Measurements on SrTiO3 (cubic (m3m), high frequency (clamped)) yield a static permittivity of 300.
By experiment, one obtains for ZnS (F-43m, sphalerite, at 10 kHz, 298 K) a static permittivity of 8.4.
Measurements on Li3Mg2NbO6 (ceramic, microwave frequency) yield a static permittivity of 17.
By experiment, one obtains for K0.45Na0.55NbO3 (ceramic, poled ceramic, eps11, free (constant stress), 298 K) a static permittivity of 290.
Measurements on InN (P63mc, wurtzite, along c, 300 K) yield a static permittivity of 14.
Measurements on Gd2O3 (film, ALD film) yield a static permittivity of 8.9.
Measurements on Ba0.75Sr0.25Nb2O6 yield a static permittivity of 180.
By experiment, one obtains for CdGeP2 (I-42d, chalcopyrite) a static permittivity of 12.
Measurements on ZrO2 (film, anodic oxide film) yield a static permittivity of 22.
Measurements on SiO2 (quartz, X-cut, clamped, along a) yield a static permittivity of 4.6.
By experiment, one obtains for Mg2SiO4 (ceramic, at 8 GHz) a static permittivity of 6.4.
Measurements on PbSe (cubic, low-frequency limit) yield a static permittivity of 206.
Measurements on Mg2SiO4 (ceramic, at 23 GHz) yield a static permittivity of 6.8.
Measurements on Pb(Mg0.1Nb0.2Ti0.7)O3 (film, randomly oriented sputtered film, at 1 kHz, 298 K) yield a static permittivity of 1000.
By experiment, one obtains for CdS (hexagonal (6mm), constant strain, in the basal plane) a static permittivity of 8.
By experiment, one obtains for PbTiO3 (ceramic, poled, along poling direction) a static permittivity of 230.
Measurements on Al2O3 (at 100 MHz) yield a static permittivity of 9.8.
Measurements on TiO2 (P42/mnm, rutile, mean over crystal directions) yield a static permittivity of 114.
By experiment, one obtains for ZnO (in the basal plane) a static permittivity of 8.
Measurements on Li2B4O7 (constant strain (clamped), along a, 298 K) yield a static permittivity of 8.9.
By experiment, one obtains for KNbO3 (orthorhombic perovskite, mm2, along c) a static permittivity of 40.
Measurements on LiIO3 (along Y) yield a static permittivity of 8.
By experiment, one obtains for Na0.1875Bi0.1875Ba0.625Ti0.5Zr0.5O3 (ceramic, 298 K) a static permittivity of 455.
Measurements on Sm(Mg0.5Ti0.5)O3 (ceramic, microwave frequency) yield a static permittivity of 25.
By experiment, one obtains for CaCO3 (aragonite, static (infinite wavelength), along c) a static permittivity of 7.
By experiment, one obtains for KGaGe3O8 (ceramic, at 12 GHz) a static permittivity of 6.2.
Measurements on InP (from infrared, 298 K) yield a static permittivity of 13.
By experiment, one obtains for LiTaO3 (3m, 1-50 kHz, stoichiometric, along c) a static permittivity of 48.
By experiment, one obtains for Al2O3 (ceramic, 99% alumina, sintered, not fully dense, 1 kHz to 1 GHz, 298 K) a static permittivity of 9.4.
By experiment, one obtains for KMg3AlSi3O10(OH)2 (phlogopite, natural mineral, at 1 MHz) a static permittivity of 6.1.
By experiment, one obtains for LiNbO3 (along 36° from Y, rotated about X) a static permittivity of 39.
By experiment, one obtains for PbTiO3 (film, thin-film dielectric in electroluminescent devices) a static permittivity of 100.